Reported measurements

When Pb (cast) is measured, the shear modulus is 5.59 GPa.